| compound | magnetic anisotropy constant [MJ/m³], experimental |
|---|---|
| MnFe2O4 (Fd-3m, spinel, K1, 298 K) | -0.003 |
| NiFe2O4 (298 K) | -0.0069 |